Values from experiment

## V2O5
Measured results
cohesive energy: 5.56 eV per atom

## Cr (bcc, enthalpy of sublimation at 298 K, 298 K)
Measured results
cohesive energy: 3.8754 eV per atom